Experimental results

[experimental] Au (for Cu): diffusion prefactor D0 = 0.11 cm²/s
[experimental] PbCl2 (for Pb): diffusion prefactor D0 = 7.8 cm²/s
[experimental] Cr (for Cr, 1073 to 2093 K): diffusion prefactor D0 = 1300 cm²/s
[experimental] Co (polycrystal, ferromagnetic range, for Ni, 1045 to 1321 K): diffusion prefactor D0 = 0.34 cm²/s
[experimental] Ti (β, for H, 1160 to 1490 K): diffusion prefactor D0 = 0.00246 cm²/s
[experimental] Ag0.48Mg0.52 (Pm-3m, B2, for Ag, 773 to 973 K): diffusion prefactor D0 = 0.134 cm²/s
[experimental] Si (neutral divacancy, n-type, for divacancy): diffusion prefactor D0 = 0.003 cm²/s
[experimental] InAs (for Ag, 730 to 1200 K): diffusion prefactor D0 = 0.00073 cm²/s
[experimental] Si (neutral interstitial Fe, n-type, unconfirmed in bulk, for Fe, 303 to 673 K): diffusion prefactor D0 = 0.01 cm²/s
[experimental] InSb (for In, 748 to 790 K): diffusion prefactor D0 = 1.8e+13 cm²/s
[experimental] Fe (Fm-3m, polycrystal, γ, for Cu, 1378 to 1483 K): diffusion prefactor D0 = 4.16 cm²/s
[experimental] Si (interstitial, for Pd, 975 to 1593 K): diffusion prefactor D0 = 0.000295 cm²/s
[experimental] Nb (polycrystal, for C, 1373 to 1673 K): diffusion prefactor D0 = 0.0932 cm²/s
[experimental] ZnSe (for Li, 1223 to 1253 K): diffusion prefactor D0 = 2.66e-06 cm²/s
[experimental] Li (for Li): diffusion prefactor D0 = 0.24 cm²/s
[experimental] Ni (Fm-3m, fcc, for D): diffusion prefactor D0 = 0.0053 cm²/s
[experimental] NbNi3 (for Nb, 1543 to 1623 K): diffusion prefactor D0 = 240 cm²/s
[experimental] Al (chemical diffusion, 0.015 at% Be, for Be, 773 to 908 K): diffusion prefactor D0 = 52 cm²/s
[experimental] Ni (for Si, 1070 to 1250 K): diffusion prefactor D0 = 10.6 cm²/s
[experimental] Ni0.9344Nb0.0656 (for Ni, 1303 to 1503 K): diffusion prefactor D0 = 1 cm²/s
[experimental] NiCr2O4 (spinel, for Fe): diffusion prefactor D0 = 0.0014 cm²/s
[experimental] Co0.8Fe0.2 (fcc, interdiffusion, for Co-Fe, 1273 to 1673 K): diffusion prefactor D0 = 0.012 cm²/s
[experimental] InAs (F-43m, zincblende, for Mg): diffusion prefactor D0 = 1.98e-06 cm²/s
[experimental] NaCl (high-temperature branch, above 550 C, for Na): diffusion prefactor D0 = 3.13 cm²/s
[experimental] MgO (Fm-3m, rocksalt, doped with 900 ppm Ca, for Cr): diffusion prefactor D0 = 0.00046 cm²/s
[experimental] TiAl (P4/mmm, polycrystal, L1_0, fit below 1470 K, for Ti): diffusion prefactor D0 = 0.032 cm²/s
[experimental] SiO2 (quartz, for Na, in the basal plane, 873 to 1063 K): diffusion prefactor D0 = 0.04 cm²/s
[experimental] Ag (Fm-3m, fcc, for Hg): diffusion prefactor D0 = 0.08 cm²/s
[experimental] Mo (self-diffusion, for Mo): diffusion prefactor D0 = 0.5 cm²/s
[experimental] Cr0.477Ni0.523 (polycrystal, for Fe, 1286 to 1536 K): diffusion prefactor D0 = 1.84 cm²/s
[experimental] Pb (for Pb, 473 to 573 K): diffusion prefactor D0 = 0.89 cm²/s
[experimental] Au (fcc, for Ag): diffusion prefactor D0 = 0.024 cm²/s